Values from experiment

Ni0.1Mg0.9O (Fm-3m, rock salt, chemical interdiffusion coefficient, NiO-MgO couple in air, at 10 at% Ni, for Ni, 1643 K) was studied experimentally, and its diffusion coefficient equals 1.25e-11 cm²/s. As measured, Ti0.9505Zr0.0495 (bcc, impurity diffusion, for Mo, 1373 K) is found to have a diffusion coefficient of 1.54e-09 cm²/s. Li0.138WO3 (amorphous, film, chemical diffusion, thermally evaporated film, for Li) was studied experimentally, and its diffusion coefficient equals 4.9e-12 cm²/s. As measured, LiAl (β, chemical diffusion coefficient (not self-diffusion), maximum within phase's composition range, for Li, 688 K) is found to have a diffusion coefficient of 0.00012 cm²/s. As measured, Ni (at 0.95 of melting temperature, for Ni) is found to have a diffusion coefficient of 1.72e-09 cm²/s. As measured, Pb (chemical diffusion, 1.0 at.% Mg, for Mg, 523 K) is found to have a diffusion coefficient of 6.9e-10 cm²/s. Mg1.2Ni0.8SiO4 (olivine, Ni-Mg interdiffusion, for Ni, along c, 1623 K) was studied experimentally, and its diffusion coefficient equals 1.4e-11 cm²/s. V37.5Zr7.5Ti55 (ternary interdiffusion, main coefficient, Ti as solvent, solvent-fixed frame, for Zr, 1073 K) was studied experimentally, and its diffusion coefficient equals 2.3e-11 cm²/s. V17.5Zr19.5Ti63 (ternary interdiffusion, main coefficient, Ti as solvent, solvent-fixed frame, for Zr, 1073 K) was studied experimentally, and its diffusion coefficient equals 1.8e-10 cm²/s. Fe (Fm-3m, γ, dilute solid solution, for C, 1373 K) was studied experimentally, and its diffusion coefficient equals 6.3e-07 cm²/s. As measured, Ge (for B, along [111], 1123 K) is found to have a diffusion coefficient of 1.8e-16 cm²/s. Si (CVD, float-zone Si, for Si, 1473 K) was studied experimentally, and its diffusion coefficient equals 3e-14 cm²/s. As measured, Cu0.87Pd0.13 (partial (intrinsic) coefficient in chemical gradient, for Cu, 1048 K) is found to have a diffusion coefficient of 1.12e-11 cm²/s. Fe (with 2.2 at% C, for C, 1273 K) was studied experimentally, and its diffusion coefficient equals 3.7e-07 cm²/s. As measured, Ba0.5Sr0.5Co0.8Fe0.2O3 (ceramic, perovskite, chemical diffusion coefficient, oxygen-deficient (O3-delta), membrane in oxygen gradient, for O, 1173 K) is found to have a diffusion coefficient of 2.8e-05 cm²/s. As measured, Nb (polycrystal, α, host containing H at H/Nb = 0.03, for H, 393 K) is found to have a diffusion coefficient of 2e-05 cm²/s. As measured, Al2O3 (sapphire, for Fe, 1623 K) is found to have a diffusion coefficient of 3.7e-13 cm²/s. As measured, Fe (chemical diffusion from pure Al, for Al, 1173 K) is found to have a diffusion coefficient of 3.8e-09 cm²/s. La2NiO4 (K2NiF4 type, tracer self-diffusion, oxygen-hyperstoichiometric (O4+delta), for O, 1073 K) was studied experimentally, and its diffusion coefficient equals 1.7e-07 cm²/s. Si (interstitial Fe, literature value, for Fe, 698 K) was studied experimentally, and its diffusion coefficient equals 1.5e-08 cm²/s. As measured, Al (for Cu, 873 K) is found to have a diffusion coefficient of 7e-09 cm²/s. As measured, HgSe (interdiffusion, chalcogen saturated, extrapolated to pure compound, for Te, 823 K) is found to have a diffusion coefficient of 3e-10 cm²/s. CoO (chemical diffusion coefficient, Cr-doped x=1.04e-3, in air, for Co, 1573 K) was studied experimentally, and its diffusion coefficient equals 8.66e-06 cm²/s. Ge (implanted layer, no mask, for Sb, 873 K) was studied experimentally, and its diffusion coefficient equals 1.8e-13 cm²/s. PbSe (film, epitaxial film, atomic hydrogen, for H, 369 K) was studied experimentally, and its diffusion coefficient equals 2.55e-13 cm²/s. As measured, La0.80Sr0.20MnO3 (perovskite, tracer D*, pO2 1 atm, for O, 973 K) is found to have a diffusion coefficient of 3.1e-16 cm²/s. Ti0.8672Mo0.1145Zr0.0183 (Im-3m, bcc, ternary interdiffusion, main coefficient ZrZr, Ti as solvent, for Zr, 1373 K) was studied experimentally, and its diffusion coefficient equals 1.62e-09 cm²/s. As measured, Li0.097WO3 (amorphous, film, chemical diffusion coefficient, evaporated film, for Li) is found to have a diffusion coefficient of 2.5e-12 cm²/s. As measured, Si (for Co, 1373 K) is found to have a diffusion coefficient of 1e-05 cm²/s. Au (at 0.95 of melting temperature, for Au) was studied experimentally, and its diffusion coefficient equals 6.2e-09 cm²/s. As measured, Pb (for Pb, 531 K) is found to have a diffusion coefficient of 1.3e-11 cm²/s. As measured, FeO (for Fe, 1273 K) is found to have a diffusion coefficient of 9e-08 cm²/s.